Experimental results

According to lab measurements, Tb3Fe27.2V1.8H5.2 (C2/m, powder, 4.2 K) has a saturation moment per atom of 0.618 μB.

In the laboratory, Co2MnAl (Pm-3m, film, B2, 298 K) shows a saturation moment per atom of 0.72 μB.

In the laboratory, Eu0.6Nd0.4O0.6N0.4 (Fm-3m, NaCl type, 4.2 K) shows a saturation moment per atom of 1.27 μB.

According to lab measurements, Gd has a saturation moment per atom of 7.55 μB.

According to lab measurements, CrBr3 (R-3, BiI3 type, saturation magnetization, easy axis c) has a saturation moment per atom of 0.75 μB.

According to lab measurements, K5V3F14 (extrapolated to 0 K) has a saturation moment per atom of 0.0977 μB.

In the laboratory, Y3Fe5O12 (Ia-3d, garnet, measured within a fraction of a percent of this value, 0 K) shows a saturation moment per atom of 0.25 μB.

In the laboratory, Zn0.9Mn0.1O (film, (110) oriented, grown at 650 C, 0.1 Torr oxygen) shows a saturation moment per atom of 0.00375 μB.

In the laboratory, Fe2.48N (ε) shows a saturation moment per atom of 0.805 μB.

In the laboratory, PrCo12B6 (R-3m, at 2 T, 4 K) shows a saturation moment per atom of 0.442 μB.

In the laboratory, Mn3.75Ga0.25N (Pm-3m, perovskite, 0 K) shows a saturation moment per atom of 0.059 μB.

According to lab measurements, Ni0.945V0.055 has a saturation moment per atom of 0.29 μB.

In the laboratory, Co2MnSi (Fm-3m, polycrystal, L21, bulk sample) shows a saturation moment per atom of 1.2 μB.

According to lab measurements, Co3B (Pnma, Fe3C type) has a saturation moment per atom of 0.84 μB.

According to lab measurements, Eu3Fe5O12 (garnet, 0 K) has a saturation moment per atom of 0.139 μB.

In the laboratory, Zr0.92Ti0.08Zn2 (ground-state spontaneous moment, per formula unit) shows a saturation moment per atom of 0.0777 μB.

According to lab measurements, YCo4B (at 5 T, 4.2 K) has a saturation moment per atom of 0.442 μB.

According to lab measurements, Tm3Fe5O12 (Ia-3d, garnet, 0 K) has a saturation moment per atom of 0.05 μB.

According to lab measurements, Fe3Ge (Pm-3m, cubic L1_2 (ε1), 0 K) has a saturation moment per atom of 1.65 μB.

In the laboratory, Cr0.05Ni0.7Fe2.25O4 (Fd-3m, spinel, 10 K) shows a saturation moment per atom of 0.3796 μB.

In the laboratory, GdFe10Mo2 (I4/mmm, ThMn12 type, 293 K) shows a saturation moment per atom of 0.542 μB.

In the laboratory, NdFe2Ni2B (in 8 T, 4.2 K) shows a saturation moment per atom of 0.938 μB.

According to lab measurements, Tb (low-temperature saturation in applied field, 0 K) has a saturation moment per atom of 9.34 μB.

In the laboratory, Tb1.98Y1.02Fe5O12 (garnet, spontaneous, earlier measurement, along [111], 4.2 K) shows a saturation moment per atom of 0.4475 μB.